Reported measurements

Q: What Schottky barrier for holes has been measured for Al0.48In0.52As (p-type, anomalously enhanced barrier, with Al)?
A: 0.905 eV.

Task: give the experimental result for GaAs (vacuum cleaved, with Cu, 77 K).
Answer: Schottky barrier for holes 0.52 eV